SiC (P63mc, film, 4H, level tentatively attributed to Al, Al-implanted epitaxial film, for Al) | lab-measured | defect level above the valence band 0.26 eV
InSe (γ, acceptor, from compensated-semiconductor fit to hole concentration, for Cd) | lab-measured | defect level above the valence band 0.45 eV
Si (for W) | lab-measured | defect level above the valence band 0.39 eV
Si (acceptor, second ionization level (E2), for Zn) | lab-measured | defect level above the valence band 0.55 eV
GaN (donor-like state, approximate value, for As) | lab-measured | defect level above the valence band 0.6 eV
GaAs (second acceptor level, Cu2-, substitutional, for Cu) | lab-measured | defect level above the valence band 0.44 eV
Ge (acceptor, singly charged A-, for Fe) | lab-measured | defect level above the valence band 0.34 eV
Si (hole trap, quenched, for Cu) | lab-measured | defect level above the valence band 0.22 eV
Ge (first acceptor level of triple acceptor, for Ag) | lab-measured | defect level above the valence band 0.13 eV
GaAs (acceptor, substitutional, for Ag) | lab-measured | defect level above the valence band 0.23 eV
GaAs (F-43m, zincblende, acceptor, for Cr) | lab-measured | defect level above the valence band 0.79 eV
Si (for Cu pair (CuiCuS)) | lab-measured | defect level above the valence band 0.1 eV
Si (p-type, electron irradiated at 25 K, for interstitial-boron complex) | lab-measured | defect level above the valence band 0.45 eV
Si (donor, (+/0), activation enthalpy, for NiH complex) | lab-measured | defect level above the valence band 0.49 eV
Ge (first acceptor level (-/0) of E centre, activation energy for hole emission, not corrected for capture barrier, for Bi-vacancy pair) | lab-measured | defect level above the valence band 0.3 eV
Si (double donor, possibly interstitial, for Cr) | lab-measured | defect level above the valence band 0.13 eV
ZnO (acceptor, approximate, from donor-acceptor pair recombination, for Na) | lab-measured | defect level above the valence band 0.3 eV
Si ((0/-), proposed identity, for interstitial chromium-substitutional boron pair) | lab-measured | defect level above the valence band 0.28 eV
ZnSe (acceptor, Se site, second of two levels, for Sb) | lab-measured | defect level above the valence band 1.3 eV
Si (donor, substitutional, for Au) | lab-measured | defect level above the valence band 0.35 eV
Si (donor, interstitial-substitutional pair, level FeGa 1, activation energy, for FeGa pair) | lab-measured | defect level above the valence band 0.25 eV
GaAs (acceptor, substitutional, for Mn, 4 K) | lab-measured | defect level above the valence band 0.11 eV
Ge (acceptor, first hole, for Zn) | lab-measured | defect level above the valence band 0.03 eV
GaP (acceptor, Cu-doped semi-insulating material, for Cu) | lab-measured | defect level above the valence band 0.68 eV
Si (donor, substitutional, for Ag) | lab-measured | defect level above the valence band 0.34 eV
Si ((111) face, upper level of amphoteric center at oxidized Si/SiO2 interface, not bulk, for Pb center (interface Si dangling bond), with SiO2) | lab-measured | defect level above the valence band 0.85 eV
Si (donor, interstitial (uncertain), for Ru) | lab-measured | defect level above the valence band 0.26 eV
Si (quenched, float zone, for Au) | lab-measured | defect level above the valence band 0.35 eV
Si (deep acceptor, for In) | lab-measured | defect level above the valence band 0.16 eV
GaN (C on N site, for C) | lab-measured | defect level above the valence band 0.92 eV
InP (acceptor, Mn on group III site, for Mn) | lab-measured | defect level above the valence band 0.23 eV
Si (acceptor, for Zn, 300 K) | lab-measured | defect level above the valence band 0.31 eV